Measured properties

## Fe (α (ferrite, bcc), ferrite in the Fe-C system, at most 0.02% C)
Lab-measured results
Curie temperature: 768 °C

## Fe2O3 (R-3c, α (hematite, corundum type), loss of weak ferromagnetism)
Lab-measured results
Curie temperature: 675 °C